Measured properties

As measured, GaN (n-type, chemically cleaned, air-exposed, with Ni) is found to have a Schottky barrier for electrons of 1.4 eV.

As measured, Si (n+ Si contact, with TiSi2) is found to have a Schottky barrier for electrons of 0.6 eV.

ZnO (film, N-doped layer, Zn-polar, grown at 300 C, ideality factor 1.8, with Au) was studied experimentally, and its Schottky barrier for electrons equals 0.66 eV.

SiC (P63mc, film, (0001) face, 3.3e+17 carriers per cm³, 6H, n-type epilayer, Si-face, as-deposited Ti/TiN/Pt contact, with Ti) was studied experimentally, and its Schottky barrier for electrons equals 0.84 eV.

Si ((111) face, n-type, no intentional heat treatment, interface may contain Pd2Si, with Pd) was studied experimentally, and its Schottky barrier for electrons equals 0.76 eV.

SiC (P63mc, (0001) face, 4H, as deposited, with Ti0.58W0.42) was studied experimentally, and its Schottky barrier for electrons equals 1.22 eV.

SiC ((0001) face, 6H, n-type, not corrected for image-force lowering, with Cu) was studied experimentally, and its Schottky barrier for electrons equals 1.12 eV.

As measured, SiC (F-43m, 3C, n-type, after sintering up to 800 C, interface reacted to silicide and carbide, with Pt) is found to have a Schottky barrier for electrons of 1.35 eV.